OsV₃ has an energy gap of 0 eV. It is a metal.

The accepted value for the energy gap of CeOs₄P₁₂ is around 0.3 eV.